Researchers measured Mn (standard enthalpy of vaporization to monatomic gas at 298 K, 298 K) and found that its cohesive energy is 283 kJ/mol.
When PbO is measured, the cohesive energy is 662 kJ/mol.
When Pd (standard enthalpy of atomisation) is measured, the cohesive energy is 390 kJ/mol.
Researchers measured AgCl (enthalpy of atomisation at 298.15 K, 298.15 K) and found that its cohesive energy is 533.3 kJ/mol.
When Na (298 K) is measured, the cohesive energy is 107.32 kJ/mol.
Researchers measured La (atomisation enthalpy at 298 K, from standard state, 298 K) and found that its cohesive energy is 431 kJ/mol.
Researchers measured Os (enthalpy of atomisation) and found that its cohesive energy is 788.3 kJ/mol.
Researchers measured Nb (standard enthalpy of atomisation) and found that its cohesive energy is 724 kJ/mol.
Researchers measured ZnO (hexagonal, atomization energy at 0 K, 0 K) and found that its cohesive energy is 724 kJ/mol.
When W (standard enthalpy of atomization) is measured, the cohesive energy is 849.8 kJ/mol.
When Hf (sublimation enthalpy to atoms at 298 K, 298 K) is measured, the cohesive energy is 619 kJ/mol.
When Mg (sublimation enthalpy to monatomic gas at 298 K, 298 K) is measured, the cohesive energy is 147.1 kJ/mol.
Researchers measured Tl (enthalpy of sublimation at 25 C, 298 K) and found that its cohesive energy is 180.9 kJ/mol.
When Re (hcp, atomisation enthalpy at 298 K, 298 K) is measured, the cohesive energy is 777 kJ/mol.
When K (atomisation enthalpy at 298.15 K, 298 K) is measured, the cohesive energy is 89.2 kJ/mol.
When Ni (Fm-3m, fcc, heat of atomization at 298 K, 298 K) is measured, the cohesive energy is 426 kJ/mol.